Experiment gives Si3N4 (amorphous, film, coating, nominally SiN, 298 K) a nanoindentation hardness of 13.71 GPa.
Experiment gives Ti0.506Al0.494N (film, fcc, sputtered film, N content assumed stoichiometric) a nanoindentation hardness of 29 GPa.
Experiments find that Ti0.841Mo0.106Nb0.037Ta0.016 (Im-3m, polycrystal, β (bcc), as-cast, suction-cast rod; composition converted from wt%) has a nanoindentation hardness of 3.4 GPa.
Experiment gives Si3N4 (amorphous, film, LPCVD, 0.8 um film on Si, 298 K) a nanoindentation hardness of 26.9 GPa.
Experiments find that Ti3SiC2 (basal planes parallel to the indented surface, along c) has a nanoindentation hardness of 4.9 GPa.
Experiment gives Au (film, 500 nm thick film on silicon, extrapolated to infinite depth) a nanoindentation hardness of 1.58 GPa.
Experiment gives TiFe0.125Co0.875Sb0.875Sn0.125 (polycrystal, half-Heusler, hot-pressed) a nanoindentation hardness of 8.7 GPa.
Experiment gives C (amorphous, film, amorphous carbon, monolithic film) a nanoindentation hardness of 9 GPa.
Experiment gives CrN (film, magnetron sputtered, columnar grains about 100 nm) a nanoindentation hardness of 25 GPa.
Experiment gives Al2O3 (ceramic, 1000 mN load, pressureless-sintered tape) a nanoindentation hardness of 14 GPa.
Experiments find that MoS2 (film, sputtered 100 nm film on SiO2, 0-90 nm indentation depth) has a nanoindentation hardness of 10.5 GPa.
Experiment gives Au (film, electrodeposit from sulfite bath with hardening additive, 298 K) a nanoindentation hardness of 1.9 GPa.
Experiments find that Bi2Te3 (R-3m, film, rhombohedral, c-axis textured, deposited at 250 °C, 29 nm crystallites) has a nanoindentation hardness of 4 GPa.
Experiment gives W (10 mN load) a nanoindentation hardness of 6.1 GPa.
Experiment gives Bi2Te2.7Se0.3 (polycrystal, spark plasma sintered, 20 mN load, mean of array) a nanoindentation hardness of 1.3 GPa.
Experiment gives GaN (P63mc, wurtzite, 300 K) a nanoindentation hardness of 10.8 GPa.
Experiments find that Si (film, undoped LPCVD polysilicon, 50 nm peak indentation depth) has a nanoindentation hardness of 12 GPa.
Experiment gives W0.601Ti0.067N0.298 (film, fcc W2N type, residual compressive stress 1.91 GPa) a nanoindentation hardness of 39 GPa.
Experiments find that CrN (film, magnetron sputtered, before sulfurizing, 298 K) has a nanoindentation hardness of 21.35 GPa.
Experiments find that Al (polycrystal, matrix of roll-bonded Al/Ti laminate, annealed 24 h at 600 C, 20 mN maximum load, 298 K) has a nanoindentation hardness of 0.42 GPa.
Experiment gives Ti3SiC2 (basal planes perpendicular to the indented surface, in the basal plane) a nanoindentation hardness of 7.3 GPa.
Experiment gives Al2O3 (R-3c, film, alpha, unmelted particles in thermally sprayed coating, 2500 uN load, 298 K) a nanoindentation hardness of 20.3 GPa.
Experiment gives Zr0.5Hf0.5CoSn0.01Sb0.99 (polycrystal, half-Heusler, hot-pressed) a nanoindentation hardness of 8.79 GPa.
Experiments find that Bi2Te3 (R-3m, film, rhombohedral, c-axis textured, deposited at 225 °C, 24 nm crystallites) has a nanoindentation hardness of 5.2 GPa.